Reported measurements

[measured] Cu3AsS4 (Pmn21, enargite, As 3d3/2, lower-energy of two fitted components, natural mineral surface, for As): core-level binding energy = 42.7 eV